Experiment gives Fe0.5Mn0.5 (γ (fcc), 298 K) a resistivity of 74 μΩ cm.
Experiments find that Cu0.140Ni0.860 (15 wt% Cu, 273 K) has a resistivity of 22 μΩ cm.